Values from experiment

When LiF (cubic) is measured, the density is 2.63 g/cm³.
When TbB4 (tetragonal) is measured, the density is 6.5 g/cm³.
Researchers measured Cu2ZnSiSe4 (orthorhombic wurtz-stannite, calculated from X-ray cell) and found that its density is 5.25 g/cm³.
When Pb(UO2)2(PO4)2(H2O)3 (dewindtite) is measured, the density is 5.03 g/cm³.
When SiO2 (high cristobalite, high-temperature phase) is measured, the density is 2.2 g/cm³.
When KAlSi3O8 (triclinic) is measured, the density is 2.56 g/cm³.
When FeS2 (Pa-3, pyrite) is measured, the density is 4.9 g/cm³.
Researchers measured NaNO3 (soda niter) and found that its density is 2.27 g/cm³.
When Fe3Al2(SiO4)3 (almandite) is measured, the density is 4.25 g/cm³.
When Ca2B6O11(H2O)5 (colemanite, natural mineral, specific gravity) is measured, the density is 2.4 g/cm³.
When HfO2 (film, crystalline anodic oxide on Hf) is measured, the density is 10 g/cm³.
When Ni9Sb2S8 (P4/mmm, tučekite, calculated from cell) is measured, the density is 6.15 g/cm³.
Researchers measured BaNa0.25Ta0.75O3 (perovskite, X-ray density) and found that its density is 7.662 g/cm³.
When K2PdP2 (Cmcm, K2PdAs2 type) is measured, the density is 3.142 g/cm³.
When TiTe2 (P-3m1, CdI2 type) is measured, the density is 6.26 g/cm³.
Researchers measured H2O (ice, hexagonal, 273 K) and found that its density is 0.915 g/cm³.
Researchers measured CuBi2(VO4)O2 (namibite) and found that its density is 6.76 g/cm³.
Researchers measured CaB2O2(OH)4 (C2/c, vimsite) and found that its density is 2.54 g/cm³.
When PbS (galena) is measured, the density is 7.58 g/cm³.
Researchers measured Mn3Al2(SiO4)3 (garnet) and found that its density is 4.2 g/cm³.
When TaF5 is measured, the density is 5.2 g/cm³.
Researchers measured KFe3(SO4)2(OH)6 (jarosite, printed as specific gravity) and found that its density is 3.1 g/cm³.
Researchers measured K2Hg3Ge2Se8 (orthorhombic, calculated from lattice parameters) and found that its density is 5.659 g/cm³.
Researchers measured Na6(SO4)2CO3 (Pmmn, burkeite) and found that its density is 2.61 g/cm³.